Experimental results

- PbSO4 (298 K): standard entropy (measured) 149 J/(mol K)
- ThC2 (298 K): standard entropy (measured) 70.3 J/(mol K)
- BaAl2O4 (298 K): standard entropy (measured) 148.6 J/(mol K)
- PbO2 (298 K): standard entropy (measured) 71.8 J/(mol K)
- Fe3O4 (Fd-3m, magnetite, 298 K): standard entropy (measured) 150.9 J/(mol K)
- Mg2Ni (298 K): standard entropy (measured) 95 J/(mol K)
- GeS (298 K): standard entropy (measured) 66.2 J/(mol K)
- ZnGeP2: standard entropy (measured) 121.4 J/(mol K)
- NiFe2O4: standard entropy (measured) 131.8 J/(mol K)
- Zr (α, 298 K): standard entropy (measured) 38.869 J/(mol K)
- CaCO3 (aragonite, 298 K): standard entropy (measured) 93.9 J/(mol K)
- CuSO4(H2O)5: standard entropy (measured) 300.4 J/(mol K)
- ZnMn2O4 (hetaerolite, 298.15 K): standard entropy (measured) 149.7 J/(mol K)
- Er (298 K): standard entropy (measured) 73.18 J/(mol K)
- MnS (cubic): standard entropy (measured) 78.2 J/(mol K)
- NbCl5 (polycrystal, 298.15 K): standard entropy (measured) 214.05 J/(mol K)
- K3PO4 (298.15 K): standard entropy (measured) 211.71 J/(mol K)
- Fe3Al2Si3O12 (Ia-3d, almandine, 298 K): standard entropy (measured) 339.69 J/(mol K)
- NaAl3Si3O10(OH)2 (paragonite, ordered, 298 K): standard entropy (measured) 277.1 J/(mol K)
- SiO2 (low quartz (α), 298 K): standard entropy (measured) 42.22 J/(mol K)
- PbO (red, tetragonal, 298 K): standard entropy (measured) 66.53 J/(mol K)
- CaSO3(H2O)2 (298 K): standard entropy (measured) 183.99 J/(mol K)
- PbF2 (β, 298.15 K): standard entropy (measured) 114.4 J/(mol K)
- KAlSi2O6 (leucite, 298 K): standard entropy (measured) 200 J/(mol K)